composition, source, reflectance [%]
"AgAsS2 (R-3, at 700 nm, trechmannite, R2, lower of two polarised reflectances)", measured, 19.9
"Bi2Se2Te (at 640 nm, skippenite, R2, higher reflectance of anisotropic section, natural sample)", measured, 50.8
"Pd (polycrystal, at 400 nm, fcc, polished, approximate, read from a curve)", measured, 54
"Cr (at 1500 nm, 25 deg incidence, bright metal surface, 298 K)", measured, 66
"Sn (at 589.3 nm, bulk tin)", measured, 80
"SbAs (R-3m, at 580 nm, stibarsen, R1 of bireflectance pair, polished section)", measured, 60.8
"Mn7SiO12 (I41/acd, at 700 nm, braunite, R1, lower of two polarised values)", measured, 18.1
"Cu2S (Aem2, chalcocite, orthorhombic, green light, mean value)", measured, 30
SiC (at 670 nm), measured, 19.9
"CuFe2S3 (Pnma, at 400 nm, cubanite, R1, polished section)", measured, 20.6
"Ag3Sb (at 470 nm, dyscrasite, natural mineral, polished section)", measured, 63.4
"Ag3AsS3 (at 700 nm, proustite, maximum)", measured, 28